Values from experiment

Experiment gives PrNi4In (F-43m, MgCu4Sn type) a unit cell of a = 7.137 Å. Experiments find that YAu2 (I4/mmm, MoSi2 type) has a unit cell of a = 3.691 Å, c = 8.959 Å.